YBa2Cu3O6.92 (along a, 293 K) by measurement -> linear thermal expansion coefficient 10 10⁻⁶/K
Xe (fcc, varies rapidly with temperature, 80 K) by measurement -> linear thermal expansion coefficient 250 10⁻⁶/K